Reported measurements

Task: give the experimental result for Na2MnFeF7.
Answer: Néel temperature 94 K